{"formula": "WCl5", "source": "measured", "formation enthalpy [kcal/mol]": -118.6}
{"formula": "Mg(NO3)2 (298 K)", "source": "measured", "formation enthalpy [kcal/mol]": -188.97}
{"formula": "Ir2S3 (298 K)", "source": "measured", "formation enthalpy [kcal/mol]": -56}
{"formula": "Sm(BrO3)3(H2O)9 (298 K)", "source": "measured", "formation enthalpy [kcal/mol]": -856.1}
{"formula": "SrH2 (298 K)", "source": "measured", "formation enthalpy [kcal/mol]": -43}
{"formula": "KClO4 (298 K)", "source": "measured", "formation enthalpy [kcal/mol]": -103.8}
{"formula": "LaBr3", "source": "measured", "formation enthalpy [kcal/mol]": -218.7}
{"formula": "NdSb (Fm-3m, NaCl type)", "source": "measured", "formation enthalpy [kcal/mol]": -58.8}
{"formula": "Nd2O3 (La2O3 type, 298 K)", "source": "measured", "formation enthalpy [kcal/mol]": -432.1}
{"formula": "NH4ZrF5(H2O)", "source": "measured", "formation enthalpy [kcal/mol]": -652}
{"formula": "As (amorphous, β, 298 K)", "source": "measured", "formation enthalpy [kcal/mol]": 1}
{"formula": "TaC (298 K)", "source": "measured", "formation enthalpy [kcal/mol]": -34}
{"formula": "RbHSO4 (orthorhombic)", "source": "measured", "formation enthalpy [kcal/mol]": -273.7}
{"formula": "NpI3 (298 K)", "source": "measured", "formation enthalpy [kcal/mol]": -120}
{"formula": "Na2O2 (298 K)", "source": "measured", "formation enthalpy [kcal/mol]": -119.2}
{"formula": "Sr5(IO6)2 (298 K)", "source": "measured", "formation enthalpy [kcal/mol]": -950.1}
{"formula": "PuC0.9 (298 K)", "source": "measured", "formation enthalpy [kcal/mol]": -10.9}
{"formula": "ThSi2 (I41/amd, Cc (tetragonal, α), 298 K)", "source": "measured", "formation enthalpy [kcal/mol]": -42}
{"formula": "MgCr2O4 (298 K)", "source": "measured", "formation enthalpy [kcal/mol]": -418.54}
{"formula": "Na2CO3(H2O)7 (298 K)", "source": "measured", "formation enthalpy [kcal/mol]": -764.81}
{"formula": "SnBr4 (298 K)", "source": "measured", "formation enthalpy [kcal/mol]": -90.2}
{"formula": "Ca3(PO4)2 (298 K)", "source": "measured", "formation enthalpy [kcal/mol]": -989}
{"formula": "VCl2 (298 K)", "source": "measured", "formation enthalpy [kcal/mol]": -107}
{"formula": "CrI2", "source": "measured", "formation enthalpy [kcal/mol]": -38.5}
{"formula": "SrCl2 (298 K)", "source": "measured", "formation enthalpy [kcal/mol]": -198.1}
{"formula": "KHS(H2O)0.25 (298 K)", "source": "measured", "formation enthalpy [kcal/mol]": -80.1}
{"formula": "PbSeO3 (298 K)", "source": "measured", "formation enthalpy [kcal/mol]": -128.5}
{"formula": "UB12 (298 K)", "source": "measured", "formation enthalpy [kcal/mol]": -103.5}
{"formula": "CaB4O7 (298 K)", "source": "measured", "formation enthalpy [kcal/mol]": -798.8}
{"formula": "RbClO4 (298 K)", "source": "measured", "formation enthalpy [kcal/mol]": -103.87}
{"formula": "NiBr2 (R-3m, CdCl2 type, 298 K)", "source": "measured", "formation enthalpy [kcal/mol]": -50.7}
{"formula": "Cs2CO3 (298 K)", "source": "measured", "formation enthalpy [kcal/mol]": -271.88}